Measured properties

[measured] Sm2Fe17N3.9 (nitrided in ammonia): unit cell = a = 8.76 Å, c = 12.81 Å
[measured] KClO4 (BaSO4 type, form stable below 295 C): unit cell = a = 8.83 Å, b = 5.65 Å, c = 7.24 Å
[measured] C60 (hcp, 298 K): unit cell = a = 10.02 Å, c = 16.39 Å
[measured] Tl0.5Pb0.5Sr2CaCu2O7: unit cell = a = 3.79 Å